Measured properties

Experiments find that (Mg0.85Fe0.11)2H0.16SiO4 (Fd-3m, ringwoodite (γ, spinel structure), hydrous, about 1 wt% H2O) has a density of 3.651 g/cm³.
Experiments find that PtAs2 (sperrylite, mineral, specific gravity) has a density of 10.5 g/cm³.